AlSb (F-43m, zincblende) was studied experimentally, and its smallest direct gap equals 2.2 eV.
As measured, AlSb (298 K) is found to have a smallest direct gap of 2.2 eV.
AlAs (298 K) was studied experimentally, and its smallest direct gap equals 3.0 eV.
As measured, AlAs (F-43m, zincblende, 300 K) is found to have a smallest direct gap of 2.9 eV.
As measured, GaP (gap at the Γ point) is found to have a smallest direct gap of 2.7 eV.
As measured, AlAs (approximate) is found to have a smallest direct gap of 3.0 eV.
BaSe (Fm-3m, NaCl type, direct gap at X point, 2 K) was studied experimentally, and its smallest direct gap equals 3.7 eV.
As measured, GaP (F-43m, zincblende, electroreflectance (electrolyte method), 298 K) is found to have a smallest direct gap of 2.7 eV.
As measured, GaAs0.48P0.52 (film, n~1e17 cm-3, optical, 295 K) is found to have a smallest direct gap of 2.1 eV.
Ba0.5Sr0.5Nb2O6 (photoelectrolysis quantum efficiency) was studied experimentally, and its smallest direct gap equals 4.4 eV.
As measured, GaP (F-43m, zincblende, at zone centre, extrapolated to 0 K, 0 K) is found to have a smallest direct gap of 2.9 eV.
SnS (film, vacuum evaporated) was studied experimentally, and its smallest direct gap equals 1.5 eV.
As measured, AlP (at zone centre, 298 K) is found to have a smallest direct gap of 3.6 eV.
As measured, GaP (F-43m, zincblende, E0 transition, low temperature, optical spectra) is found to have a smallest direct gap of 2.9 eV.
AlAs was studied experimentally, and its smallest direct gap equals 3.2 eV.
AlAs (F-43m, zincblende, 300 K) was studied experimentally, and its smallest direct gap equals 3.0 eV.
GaSe (at zone centre, electroreflectance, 77 K) was studied experimentally, and its smallest direct gap equals 2.1 eV.
BeSe (F-43m, zincblende, direct gap at zone centre) was studied experimentally, and its smallest direct gap equals 5.5 eV.
As measured, Si (at the Γ point, 4.2 K) is found to have a smallest direct gap of 3.4 eV.